- BaTiO3 (ceramic, tetragonal, below Tc, constant electric polarization): Young's modulus (experimental) 138 GPa
- WC: Young's modulus (experimental) 732 GPa
- Al2O3 (ceramic, fully dense): Young's modulus (experimental) 385 GPa
- Al2O3 (R-3c, corundum, c-axis orientation 60°, along 60° to c): Young's modulus (experimental) 345 GPa
- PbTiO3 (tetragonal, a domain, in-plane polarization, along a): Young's modulus (experimental) 63 GPa
- Si3N4 (ceramic, representative engineering ceramic): Young's modulus (experimental) 300 GPa
- Al2O3 (polycrystal, α, commercial FP fibre): Young's modulus (experimental) 383 GPa
- TiB2 (ceramic, hot-pressed, 97.5% dense): Young's modulus (experimental) 497 GPa
- Mo (300 K): Young's modulus (experimental) 326 GPa
- Si3N4 (ceramic, sintered, 296 K): Young's modulus (experimental) 275 GPa
- W (89 K): Young's modulus (experimental) 416 GPa
- SiC (fibre): Young's modulus (experimental) 420 GPa